{"formula": "Al2O3 (ceramic, engineering ceramic)", "source": "experimental", "linear thermal expansion coefficient [10⁻⁶/K]": 7.9}
{"formula": "GaAs (F-43m, zincblende, average)", "source": "experimental", "linear thermal expansion coefficient [10⁻⁶/K]": 6.72}
{"formula": "AgI (P63mc, iodargyrite, along c, 298 K)", "source": "experimental", "linear thermal expansion coefficient [10⁻⁶/K]": -3.12}
{"formula": "MgO (298 to 1273 K)", "source": "experimental", "linear thermal expansion coefficient [10⁻⁶/K]": 13.63}
{"formula": "Pd (300 K)", "source": "experimental", "linear thermal expansion coefficient [10⁻⁶/K]": 11.75}
{"formula": "TiC (298 K)", "source": "experimental", "linear thermal expansion coefficient [10⁻⁶/K]": 6.3}
{"formula": "Zr", "source": "experimental", "linear thermal expansion coefficient [10⁻⁶/K]": 5.05}
{"formula": "ZnS (α (hexagonal), along a)", "source": "experimental", "linear thermal expansion coefficient [10⁻⁶/K]": 6.54}